Researchers measured Dy3Al5O12 (garnet, approximate value) and found that its Néel temperature is 2.5 K.
Researchers measured Mn3B4 and found that its Néel temperature is 392 K.